Measured properties

compound	heat of fusion (experimental) [kJ/mol]
Fe2SiO4 (metastable congruent melting, 1490 K)	89